formula & method & elastic constant C44 [GPa] \\
\hline
SiO2 (quartz) & experiment & 58 \\
W (bcc, 298 K) & experiment & 151 \\
Be (P63/mmc, hcp α, 99.1% pure, 473 K) & experiment & 149 \\
AgCl (160 K) & experiment & 6.6 \\
BaF2 (frankdicksonite, 298 K) & experiment & 25 \\
Pd (cubic) & experiment & 72 \\
NaI (295 K) & experiment & 7.4 \\
NaCl (halite, 300 K) & experiment & 13 \\
PtSb2 (Pa-3, pyrite, 298 K) & experiment & 59 \\
C (diamond, 298 K) & experiment & 578 \\
Na (195 K) & experiment & 5 \\
InAs0.91Sb0.09 & experiment & 39 \\
SiC (β, 298 K) & experiment & 256 \\
SiC (4H, 298 K) & experiment & 159 \\
Pt (Fm-3m, fcc) & experiment & 76 \\
Ag2Al (P63/mmc, hcp, 298 K) & experiment & 34 \\
Li2SO4(H2O) (293 K) & experiment & 14 \\
AlPO4 & experiment & 43 \\
V (bcc, 298 K) & experiment & 43 \\
KCl (500 K) & experiment & 6.1 \\
KCl0.402Br0.598 (298 K) & experiment & 5.5 \\
InSb & experiment & 30 \\
Hf (P63/mmc, hcp, 298 K) & experiment & 56 \\
Fe2SiO4 (fayalite (olivine), adiabatic, recommended values, 298 K) & experiment & 32 \\